Cu (standard atomisation enthalpy) by measurement -> cohesive energy 338 kJ/mol
Mo (bcc, atomization enthalpy at 298.15 K, not 0 K, 298.15 K) by measurement -> cohesive energy 658.1 kJ/mol
As (atomisation energy) by measurement -> cohesive energy 302 kJ/mol
Al (enthalpy of atomization at 298 K, 298 K) by measurement -> cohesive energy 325 kJ/mol